{"formula": "GaSe (indirect band edge (absorption tail), optical absorption under pressure)", "source": "experimental", "pressure slope of the gap [meV/GPa]": -65}
{"formula": "GaAs0.999N0.001 (approximate shift rate of conduction band edge, photoluminescence under pressure, 90 K)", "source": "experimental", "pressure slope of the gap [meV/GPa]": 85}
{"formula": "KI (Fm-3m, NaCl structure, from exciton energy shift)", "source": "experimental", "pressure slope of the gap [meV/GPa]": 171}
{"formula": "GaSb (direct gap)", "source": "experimental", "pressure slope of the gap [meV/GPa]": 147}
{"formula": "GaN (P63mc, film, wurtzite, from free exciton shift, up to 6 GPa)", "source": "experimental", "pressure slope of the gap [meV/GPa]": 39}
{"formula": "InP (direct)", "source": "experimental", "pressure slope of the gap [meV/GPa]": 85}
{"formula": "KBr (Fm-3m, NaCl structure, from shift of lowest exciton absorption peak, up to 3 kbar, UV absorption under pressure)", "source": "experimental", "pressure slope of the gap [meV/GPa]": 180}
{"formula": "Si", "source": "experimental", "pressure slope of the gap [meV/GPa]": -15}
{"formula": "In2S3 (spinel, indirect gap, optical absorption, 298 K)", "source": "experimental", "pressure slope of the gap [meV/GPa]": 76}
{"formula": "TlInSe1.5S0.5 (I4/mcm, TlSe type, indirect gap, optical absorption)", "source": "experimental", "pressure slope of the gap [meV/GPa]": -130}
{"formula": "CdS (direct)", "source": "experimental", "pressure slope of the gap [meV/GPa]": 45}
{"formula": "NiI2 (charge-transfer gap, linear fit under pressure, near-IR absorption edge, 298 K)", "source": "experimental", "pressure slope of the gap [meV/GPa]": -62}